Experimental results

As measured, LiClO4(H2O)3 (P63mc, LiClO4.3H2O type) is found to have a unit cell of a = 7.71 Å, c = 5.42 Å.
As measured, Gd(OH)2Cl (1s monoclinic) is found to have a unit cell of a = 6.15 Å.
As measured, LuGaO3 (orthorhombic perovskite-like) is found to have a unit cell of a = 5.19 Å, b = 5.5 Å, c = 7.48 Å.
As measured, ZnP2 (P41212, tetragonal) is found to have a unit cell of a = 5.07 Å, c = 18.65 Å.
(TaSe4)2I (I422, tetragonal) was studied experimentally, and its unit cell equals a = 9.53 Å, c = 12.82 Å.
As measured, Ba2CuF6 (orthorhombic) is found to have a unit cell of a = 5.94 Å, b = 5.84 Å, c = 15.85 Å.
As measured, Fe9S10 (5C pyrrhotite, hexagonal) is found to have a unit cell of a = 6.88 Å, c = 28.7 Å.
Ca2AlF7 (Ca2AlF7 type) was studied experimentally, and its unit cell equals a = 7.68 Å, b = 7 Å, c = 9.55 Å.